Laboratory data

Q: What Frenkel pair formation energy has been measured for AgBr (for Ag)?
A: 110 kJ/mol.